Values from experiment

Q: What refractive index has been measured for CaS2O6(H2O)4 (at 589 nm, hexagonal, in the basal plane)?
A: 1.5516.

Q: What refractive index has been measured for CeO2 (at 5000 nm, cubic)?
A: 2.2.

Task: give the experimental result for CuTeO3(H2O) (at 589 nm, graemite, middle principal value).
Answer: refractive index 1.96

Task: give the experimental result for LiAlSiO4 (at 589 nm, hexagonal, along c).
Answer: refractive index 1.5195

Task: give the experimental result for Na2HPO4(H2O)7 (single value).
Answer: refractive index 1.442

Q: What refractive index has been measured for S4N4 (at 589 nm, middle principal value, 298 K)?
A: 2.046.

Task: give the experimental result for KAl3Si3O10(OH)2 (at 589.3 nm, muscovite, typical value, varies between samples, least principal value).
Answer: refractive index 1.5601

Task: give the experimental result for Na2Ca2Si3O9 (at 589 nm, greatest principal value).
Answer: refractive index 1.598

Q: What refractive index has been measured for LiAl(SiO3)2 (at 589 nm, β, middle principal value)?
A: 1.519.

Task: give the experimental result for ZnGa2O4 (Fd-3m, at 800 nm, spinel).
Answer: refractive index 1.936

Task: give the experimental result for KCl (Fm-3m, at 200.09 nm, sylvite, in air).
Answer: refractive index 1.7187

Task: give the experimental result for Co (at 443 nm, along c).
Answer: refractive index 1.66

Q: What refractive index has been measured for SiC (at 589 nm, uniaxial polytype, not named, along c)?
A: 2.6911.

Task: give the experimental result for SrCl2(H2O)6 (at 589 nm, trigonal, in the basal plane).
Answer: refractive index 1.536

Q: What refractive index has been measured for KB5O8(H2O)4 (at 650 nm, greatest principal value)?
A: 1.4839.

Task: give the experimental result for Mg2(PO4)F (at 589 nm, wagnerite, middle principal value).
Answer: refractive index 1.572

Task: give the experimental result for SiO2 (amorphous, at 486.1 nm, fused rock crystal).
Answer: refractive index 1.4632

Q: What refractive index has been measured for MgF2 (at 3300 nm)?
A: 1.38.

Task: give the experimental result for CaSO4 (anhydrite, orientation-averaged, visible, relative to air).
Answer: refractive index 1.59

Task: give the experimental result for YAl3(BO3)4 (at 435.8 nm, Nd-doped (NYAB), in the basal plane).
Answer: refractive index 1.7927

Task: give the experimental result for C (Fd-3m, at 177 nm, diamond, type I, 300 K).
Answer: refractive index 3.5

Q: What refractive index has been measured for CdTe (F-43m, zinc blende)?
A: 2.72.

Task: give the experimental result for NaAlSi3O8 (P-1, at 589 nm, albite, natural, Ab 98.0 mol%, least principal value).
Answer: refractive index 1.529

Task: give the experimental result for ErPO4 (at 589 nm, along c).
Answer: refractive index 1.852